Experimental results

H2O (R-3c, ice IV, 110 K) | measured | density 1.27 g/cm³
PuS | measured | density 10.6 g/cm³
Ru (P63/mmc, hcp, 298 K) | measured | density 12.41 g/cm³
Pb0.8513Tl0.1487 (296 K) | measured | density 11.392 g/cm³
MgMoO4(H2O)5 (P-1, triclinic, directly measured) | measured | density 2.29 g/cm³
KAlSi3O8 (sanidine) | measured | density 2.58 g/cm³
PtCl4(H2O)8 | measured | density 2.43 g/cm³
CaMgAl(PO4)2(OH)(H2O)4 (Pcca, overite, calculated from X-ray cell) | measured | density 2.48 g/cm³
BaSO4 (Pnma, barite, from specific gravity) | measured | density 4.5 g/cm³
(NH4)2CrO4 (monoclinic, 285 K) | measured | density 1.91 g/cm³
TiB2 (powder, reinforcement particulate) | measured | density 4.5 g/cm³
(H3O)2Al22O34 (β-Al2O3) | measured | density 3.168 g/cm³
Po (Pm-3m, simple cubic, 298 K) | measured | density 9.31 g/cm³
CaAl2O4 (P21/c, monoclinic) | measured | density 2.95 g/cm³
Fe3O4 (Fd-3m, spinel, calculated from cell) | measured | density 5.197 g/cm³
Ca2(CO3)F2 (Pbcn, brenkite, calculated from X-ray cell) | measured | density 3.126 g/cm³
LaNiO3 (perovskite, from unit-cell volume) | measured | density 7.212 g/cm³
Ca(UO2)2(AsO4)2(H2O)10 (I4/mmm, uranospinite, calculated from cell) | measured | density 3.25 g/cm³
NaCa3(UO2)(CO3)3(SO4)F(H2O)4 (dehydrated schröckingerite, hexagonal, dehydrated over H2SO4) | measured | density 2.86 g/cm³
MgF2 (ceramic, hot-pressed) | measured | density 3.185 g/cm³
CoB (theoretical density) | measured | density 7.32 g/cm³
Cr7C3 | measured | density 6.9 g/cm³
CuSiO3(H2O) (R-3, dioptase) | measured | density 3.3 g/cm³
Co2NbSn (Fm-3m, AlCu2Mn type, X-ray density) | measured | density 9.43 g/cm³